{"formula": "La(NO3)3(H2O)6 (P-1, at 589 nm, triclinic, greatest principal value)", "source": "measured", "refractive index": 1.593}
{"formula": "SrCl2 (cubic)", "source": "measured", "refractive index": 1.65}
{"formula": "S (at 397 nm, orthorhombic (rhombic), least principal value)", "source": "measured", "refractive index": 2.017}
{"formula": "LiAlSi2O6(H2O) (P21/m, at 589 nm, bikitaite, greatest principal value)", "source": "measured", "refractive index": 1.523}
{"formula": "Fe2(SO4)3(H2O)7 (at 589 nm, least principal value)", "source": "measured", "refractive index": 1.572}
{"formula": "BaSO4 (Pnma, at 480 nm, baryte, middle principal value, 292 K)", "source": "measured", "refractive index": 1.6443}
{"formula": "K0.6Li0.4NbO3 (tungsten bronze, along c)", "source": "measured", "refractive index": 2.163}
{"formula": "MgAl2O4 (Fd-3m, at 589 nm, spinel, mean of principal indices)", "source": "measured", "refractive index": 1.72}
{"formula": "LiNbO3 (wavelength not stated; Li/Nb = 0.95, in the basal plane)", "source": "measured", "refractive index": 2.296}
{"formula": "P2O5 (amorphous)", "source": "measured", "refractive index": 1.488}
{"formula": "(Co(NH3)4(NO2)2)3Co(NO2)6 (trans isomer cation, middle principal value)", "source": "measured", "refractive index": 1.753}
{"formula": "BaMnF4 (least principal value)", "source": "measured", "refractive index": 1.489}
{"formula": "Zn3(AsO4)2(H2O)2 (at 589 nm, warikahnite, middle principal value)", "source": "measured", "refractive index": 1.753}
{"formula": "Li2O (at 589.3 nm, 293 K)", "source": "measured", "refractive index": 1.644}
{"formula": "MgSiO3 (at 589 nm, enstatite, middle principal value)", "source": "measured", "refractive index": 1.646}
{"formula": "BaTiSi3O9 (at 589 nm, benitoite, greatest principal value)", "source": "measured", "refractive index": 1.799}